Experimental results

| formula | resistivity [μΩ cm], experimental |
|---|---|
| Bi (rhombohedral, mean over crystal directions, 273 K) | 107 |
| Fe (Im-3m, A2, 273 K) | 8.71 |
| Hf (673 K) | 84.4 |
| Al (conductivity, high purity, 300 K) | 2.65 |
| PuRh3 (Pm-3m, AuCu3 type, 300 K) | 55 |
| Ni81Fe19 (film, fcc) | 20 |
| Ni (fcc, 293 K) | 6.93 |
| U3As4 (I-43d, Th3P4 type, along [111], 300 K) | 499 |
| Au0.99Pd0.01 (1 at.% impurity dissolved in Au) | 2.9 |
| Ni0.438Fe0.562 (polycrystal, solid solution, composition converted from nominal wt%, annealed in H2 at 1140 C) | 45 |
| Zr (Im-3m, β (bcc), 1135 K) | 110 |
| Ta2Si (tetragonal) | 124 |
| Pb (295 K) | 20.9 |
| Sn (β, 293.15 K) | 12 |
| Sm (total resistivity, including residual, 200 K) | 76.4 |
| Ag3Al (298 K) | 36.4 |